Experimental results

compound, source, heat capacity [J/(mol K)]
"CaCN2 (R-3m, F5_1, 298 K)", experimental, 83.2
CaCO3 (at 273 or 293 K), experimental, 83
"B (rhombohedral, 293 K)", experimental, 11.09
"Si (bulk, 300 K)", experimental, 19.7
Ca3Al2O6 (296.54 K), experimental, 210
Au, experimental, 27.2
Se (298 K), experimental, 25.4
KI (cubic), experimental, 52.98
Nb2O5 (298 K), experimental, 132.1
HgS (298 K), experimental, 48.4
"W (labelled c_v in source, 293 K)", experimental, 24.6
Nb (298.15 K), experimental, 24.91
"ThO2 (ceramic, 323 K)", experimental, 64.2
KF (298 K), experimental, 49
As2Se3 (amorphous), experimental, 139
"K (Im-3m, bcc)", experimental, 29.7